Experimental results

AgCuS (Cmcm, at 640 nm, stromeyerite, R1, polished section) | measured | reflectance 27.3 %